Values from experiment

Q: What Curie temperature has been measured for Fe3N?
A: 548 K.

Q: What Curie temperature has been measured for ErMn2Ge2 (low-temperature ferromagnetic phase; antiferromagnetic above this)?
A: 8.5 K.

Q: What Curie temperature has been measured for Fe2MnSi (approximate, extrapolated hyperfine field)?
A: 240 K.

Q: What Curie temperature has been measured for FeCr2S4 (normal spinel)?
A: 180 K.

Task: give the experimental result for La1.2Ca1.8Mn2O7 (I4/mmm, Sr3Ti2O7 type).
Answer: Curie temperature 240 K

Q: What Curie temperature has been measured for CoCr2O4 (Fd-3m, ferrimagnetic between 31 and 97 K)?
A: 97 K.

Q: What Curie temperature has been measured for MnB?
A: 562 K.

Task: give the experimental result for CoPt (polycrystal, initially disordered fcc wire, ordering during heating).
Answer: Curie temperature 816 K

Q: What Curie temperature has been measured for NiCr2O4 (ferrimagnetic)?
A: 73 K.

Q: What Curie temperature has been measured for Tm2CrSbO7?
A: 6 K.

Q: What Curie temperature has been measured for Fe3GeTe2 (ferromagnetic transition on cooling; antiferromagnetic phase competes below 152 K)?
A: 220 K.

Q: What Curie temperature has been measured for EuS (approximate value)?
A: 16 K.

Q: What Curie temperature has been measured for La0.9Nd0.1Fe12B6?
A: 58 K.

Task: give the experimental result for NiFe2O4 (Fd-3m, inverse spinel).
Answer: Curie temperature 865 K

Task: give the experimental result for DyFeSi.
Answer: Curie temperature 70 K

Q: What Curie temperature has been measured for Sm2Fe17N3 (magnetic phase of anisotropic bonded magnet)?
A: 747 K.

Q: What Curie temperature has been measured for Nd2Mo2O7 (pyrochlore, Mo sublattice ordering, approximate)?
A: 93 K.

Task: give the experimental result for MnP (helical order below 47 K).
Answer: Curie temperature 291 K

Task: give the experimental result for Fe2Cr0.98Mn0.02Al (B2 type, disordered).
Answer: Curie temperature 416 K

Task: give the experimental result for LuFe10.5Si1.5 (I4/mmm, ThMn12 type).
Answer: Curie temperature 528 K

Task: give the experimental result for Fe0.54V0.46 (quenched from 1000 C, approximate).
Answer: Curie temperature 100 K

Task: give the experimental result for Co0.5Zn0.5Fe2O4 (Fd-3m, spinel, ferrimagnetic Néel temperature, affected by spin relaxation).
Answer: Curie temperature 448 K

Task: give the experimental result for NiCr0.5Fe1.5O4 (ceramic, nanocrystalline).
Answer: Curie temperature 729 K

Task: give the experimental result for Fe0.5Co0.5Ti.
Answer: Curie temperature 55 K